Experimental results

Q: What refractive index has been measured for Al2O3 (α, in the basal plane)?
A: 1.769.

Task: give the experimental result for Ge (infrared).
Answer: refractive index 4.003

Q: What refractive index has been measured for MgHPO4(H2O)3 (Pbca, at 589 nm, newberyite, greatest principal value)?
A: 1.533.

Task: give the experimental result for CdTe (long-wavelength limit, n infinity).
Answer: refractive index 2.685

Q: What refractive index has been measured for YF3 (film, at 650 nm, polycrystalline film, average index)?
A: 1.57.

Task: give the experimental result for KNbO3 (at 633 nm, least principal value).
Answer: refractive index 2.169

Q: What refractive index has been measured for ZrSiO4 (zircon, average index)?
A: 1.95.

Q: What refractive index has been measured for BaF2 (Fm-3m, at 265.2 nm, fluorite)?
A: 1.5122.

Q: What refractive index has been measured for CaAl2Si6O16(H2O)5 (at 589 nm, epistilbite, greatest principal value)?
A: 1.519.

Q: What refractive index has been measured for Ca2Mg5Si8O22(OH)2 (C2/m, at 589 nm, tremolite, middle principal value)?
A: 1.615.

Q: What refractive index has been measured for GaAs (at 5000 nm, cubic (-43m))?
A: 3.3.

Task: give the experimental result for Cu(UO2)2(AsO4)2(H2O)10 (at 589 nm, zeunerite, in the basal plane).
Answer: refractive index 1.61

Q: What refractive index has been measured for Li2B4O7 (at 589 nm, least principal value)?
A: 1.554.

Task: give the experimental result for BeSO4(H2O)4 (at 632.8 nm, along c, 298 K).
Answer: refractive index 1.4315

Q: What refractive index has been measured for CaF2 (at 8840 nm)?
A: 1.331.

Q: What refractive index has been measured for Cs6Te(MoO4)6(H2O)7 (at 589 nm, greatest principal value)?
A: 1.738.

Q: What refractive index has been measured for SiO2 (amorphous, at 587.6 nm, fused silica Corning 7940)?
A: 1.4584.

Task: give the experimental result for CdTe (at 13780 nm).
Answer: refractive index 2.6482

Task: give the experimental result for Ca(BiO)2(CO3)2 (at 589 nm, least principal value).
Answer: refractive index 1.99

Q: What refractive index has been measured for Na3PO4NaBO2(H2O)18 (at 589 nm, middle principal value)?
A: 1.451.

Q: What refractive index has been measured for KAlSi3O8 (at 589 nm, adularia, greatest principal value)?
A: 1.53.

Task: give the experimental result for Ca3Mg(SiO4)2 (at 589 nm, merwinite).
Answer: refractive index 1.712

Q: What refractive index has been measured for LiInS2 (at 1600 nm, along a)?
A: 2.1463.

Task: give the experimental result for Sr2SiO4 (at 589 nm, monoclinic, greatest principal value).
Answer: refractive index 1.758